Measured properties

Pb2.70Sb1.29S4Te1.62 (triclinic) was studied experimentally, and its unit cell equals a = 5.893 Å, b = 5.9 Å, c = 15.191 Å.
As measured, MnAl2O4 (Fd-3m, spinel, 6% Mn on B site) is found to have a unit cell of a = 8.225 Å.
Li2(NH4)4P6O18(H2O)4 was studied experimentally, and its unit cell equals a = 9.429 Å, b = 15.824 Å, c = 7.931 Å.
Cs0.4Zn0.4Cu1.6F6 (hexagonal tungsten bronze) was studied experimentally, and its unit cell equals a = 7.249 Å, c = 7.449 Å.